In the laboratory, SrFeO3 (Pm-3m, powder, cubic perovskite) shows a unit cell of a = 3.868 Å.
In the laboratory, SrZn (FeB type) shows a unit cell of a = 8.724 Å, b = 4.607 Å, c = 6.417 Å.
In the laboratory, Na3MnCO3PO4 (sidorenkite) shows a unit cell of a = 8.99 Å, b = 6.74 Å, c = 5.16 Å.
In the laboratory, InN (P63mc, wurtzite) shows a unit cell of a = 3.536 Å, c = 5.701 Å.
In the laboratory, LuTiO3 (powder, orthorhombic, Pbnm, 298 K) shows a unit cell of a = 5.282 Å, b = 5.617 Å, c = 7.585 Å.
In the laboratory, RuSr1.5Ca0.5PbCu2O8 (polycrystal, 1212 type, tetragonal, oxygen-deficient (8-delta), annealed at 850 C, 5% SrRuO3 impurity) shows a unit cell of a = 3.91 Å, c = 11.74 Å.
According to lab measurements, CaMg(CO3)2 (R-3, dolomite) has a unit cell of a = 4.803 Å.
According to lab measurements, CdS (powder, cubic) has a unit cell of a = 5.811 Å.